Values from experiment

Q: What activation energy of diffusion has been measured for Ti (beta, first of two exponential terms, for Mo, 1173 to 1923 K)?
A: 180 kJ/mol.

Q: What activation energy of diffusion has been measured for ZrSiO4 (zircon, for Pb)?
A: 545 kJ/mol.

Task: give the experimental result for Fe10.4Co89.6 (polycrystal, fcc, above the ferromagnetic range, for Co).
Answer: activation energy of diffusion 234 kJ/mol

Task: give the experimental result for Cu (polycrystal, for Nb, 1080 to 1179 K).
Answer: activation energy of diffusion 251.4 kJ/mol